In the laboratory, RbSb4F13 (relative to InSb, for Sb) shows an isomer shift of -5.85 mm/s. According to lab measurements, Mg0.914Fe0.076Al1.999O4 (Fd-3m, spinel, vs room-temperature alpha-iron; Fe2+, larger-splitting doublet; quenched from 1000 C, for Fe, 80 K) has an isomer shift of 1.06 mm/s. According to lab measurements, Sb2S3 (relative to 121Sb in BaSnO3, for Sb, 80 K) has an isomer shift of -14.6 mm/s. In the laboratory, FeOOH (γ (lepidocrocite), vs alpha-Fe, for Fe, 298 K) shows an isomer shift of 0.38 mm/s. In the laboratory, Cs2(AuI2)(AuBr4) (powder, Au(III) site; reference stated as -1.276 mm/s shift relative to alpha-Fe, for Au, 16 K) shows an isomer shift of 1.07 mm/s. In the laboratory, Fe6(OH)12CO3 (green rust GR1, Fe(II) doublet D1, vs alpha-Fe at ambient, for Fe, 78 K) shows an isomer shift of 1.28 mm/s.